{"formula": "YBa2Cu3O7 (ceramic, oxygen content 7-δ, δ unspecified; 94% dense)", "source": "experimental", "superconducting temperature [K]": 91}
{"formula": "Ti0.5Nb0.4Ta0.1 (approximate)", "source": "experimental", "superconducting temperature [K]": 9.4}
{"formula": "YBa2Cu3O7 (film, perovskite, zero-resistance end point, as-deposited sputtered film, oxygen content not determined)", "source": "experimental", "superconducting temperature [K]": 78}
{"formula": "Nb(C0.2N0.8)0.95 (Fm-3m, powder, NaCl type)", "source": "experimental", "superconducting temperature [K]": 18}
{"formula": "HgBa2Ca2Cu3O9 (tetragonal, maximum reported Tc)", "source": "experimental", "superconducting temperature [K]": 134}
{"formula": "La1.94Sr0.06CuO4", "source": "experimental", "superconducting temperature [K]": 14}
{"formula": "C0.5Cu0.5Ba2Ca2Cu3O8 (polycrystal, as-prepared)", "source": "experimental", "superconducting temperature [K]": 67}
{"formula": "PdSbTe (C2)", "source": "experimental", "superconducting temperature [K]": 1.2}
{"formula": "TlBa2Ca2Cu3O9 (film, Tl-1223, thin film on LaAlO3)", "source": "experimental", "superconducting temperature [K]": 116}
{"formula": "Mo0.3SiV2.7", "source": "experimental", "superconducting temperature [K]": 12}
{"formula": "Bi2Ir (monoclinic)", "source": "experimental", "superconducting temperature [K]": 2.2}
{"formula": "CoHf2", "source": "experimental", "superconducting temperature [K]": 0.56}
{"formula": "BaFe2(As0.68P0.32)2 (approximate)", "source": "experimental", "superconducting temperature [K]": 30}
{"formula": "BSr2Ca3Cu4O11 (polycrystal)", "source": "experimental", "superconducting temperature [K]": 109}
{"formula": "Bi2Sr2Ca2Cu3O10 (2223, Pb-doped)", "source": "experimental", "superconducting temperature [K]": 110}
{"formula": "PbBa0.8Sr1.2Y0.6Ca0.4Cu3O7.01 (polycrystal, Pb2212, tetragonal, quenched into liquid N2)", "source": "experimental", "superconducting temperature [K]": 60}